Q: What unit cell has been measured for Pu6Co (I4/mcm, U6Mn type)?
A: a = 10.475 Å, c = 5.34 Å.

Q: What unit cell has been measured for PrAuPb (P63/mmc, powder, CaIn2 type)?
A: a = 4.785 Å, c = 7.681 Å.

Q: What unit cell has been measured for NH4Br (CsCl type)?
A: a = 4.05 Å.

Q: What unit cell has been measured for S (beta monoclinic)?
A: a = 11.04 Å, b = 10.98 Å, c = 10.92 Å.

Task: give the experimental result for Yb2Ti2O7 (Fd-3m, pyrochlore).
Answer: unit cell a = 10.03 Å

Q: What unit cell has been measured for Fe (γ, fcc, high-temperature phase)?
A: a = 3.65 Å.

Q: What unit cell has been measured for Sn (grey, 293 K)?
A: a = 6.49 Å.

Task: give the experimental result for Ag7GeSe5I (cubic, at 0.1 MPa).
Answer: unit cell a = 11.021 Å

Q: What unit cell has been measured for Ni3Sn2 (hexagonal)?
A: a = 4.146 Å, c = 5.253 Å.

Q: What unit cell has been measured for CuAg7HgPb7Sb24S48 (andreadiniite)?
A: c = 12.979 Å.

Q: What unit cell has been measured for K0.30MoO3 (blue bronze, I-centred monoclinic cell)?
A: a = 16.231 Å, b = 7.55 Å, c = 9.861 Å.

Task: give the experimental result for Ba2MnF6 (I422, Bi2NbO5F type).
Answer: unit cell a = 4.148 Å, c = 16.791 Å

Q: What unit cell has been measured for Pb2O3 (monoclinic)?
A: a = 7.05 Å, b = 5.616 Å.

Task: give the experimental result for NiWO4 (monoclinic).
Answer: unit cell b = 5.671 Å, c = 4.94 Å

Q: What unit cell has been measured for Mn4N (Pm-3m, Fe4N type, N-rich limit of homogeneity range)?
A: a = 3.868 Å.

Task: give the experimental result for Al3Ti (I4/mmm, tI8).
Answer: unit cell a = 3.84 Å, c = 8.596 Å

Q: What unit cell has been measured for YMnO2.93 (P63cm, hexagonal, LuMnO3 type, prepared at 1400 °C, air-quenched)?
A: a = 6.137 Å, c = 11.41 Å.

Q: What unit cell has been measured for FeHfF6 (R-3, LiSbF6 type, low-temperature form, at or below 258 K)?
A: c = 14.03 Å.

Task: give the experimental result for Sm4Ge3S12 (hexagonal axes, rhombohedral).
Answer: unit cell a = 19.19 Å, c = 7.95 Å

Task: give the experimental result for NaAlSi2O6 (polycrystal, jadeite, recovered from high pressure, in multiphase aggregate).
Answer: unit cell c = 5.227 Å

Q: What unit cell has been measured for LiTl (Pm-3m, β-brass type, 300 K)?
A: a = 3.431 Å.

Q: What unit cell has been measured for Na3P (hP8)?
A: a = 4.99 Å.

Q: What unit cell has been measured for UAl4 (body-centered orthorhombic, composition UAl3.970, traces of eutectic)?
A: a = 4.384 Å, b = 6.241 Å, c = 13.67 Å.

Q: What unit cell has been measured for SrZr0.91Er0.01Yb0.08O2.955 (ceramic, orthorhombic perovskite)?
A: a = 5.823 Å, b = 8.211 Å, c = 5.803 Å.

Task: give the experimental result for Cs2ZrF6 (P-3m1, hexagonal).
Answer: unit cell a = 6.41 Å, c = 5.01 Å

Q: What unit cell has been measured for H2O (P63/mmc, ice Ih, 253 K)?
A: a = 4.53 Å, c = 7.41 Å.

Task: give the experimental result for TmCo12B6 (R-3m, SrNi12B6 type, 298 K).
Answer: unit cell a = 9.435 Å, c = 7.417 Å

Task: give the experimental result for NdB4 (P4/mbm, UB4 type).
Answer: unit cell a = 7.219 Å, c = 4.102 Å

Task: give the experimental result for Ga3Sc (Pm-3m, AuCu3 type).
Answer: unit cell a = 4.095 Å

Q: What unit cell has been measured for Cu2MnGeSe4 (orthorhombic)?
A: c = 6.572 Å.

Task: give the experimental result for Zr2PbC (211 MAX phase).
Answer: unit cell a = 3.38 Å, c = 14.66 Å

Q: What unit cell has been measured for Tl2AgCo(NO2)6 (Fm-3, K3Co(NO2)6 type)?
A: a = 10.39 Å.